composition, source, magnetic order
Ba2NiF6 (tetragonal), measured, antiferromagnetic
FeTa2O6, measured, antiferromagnetic
"BiFeO3 (R3c, R3c perovskite, G-type with cycloidal spin structure)", measured, antiferromagnetic
MnBr2(H2O)4 (monoclinic), measured, antiferromagnetic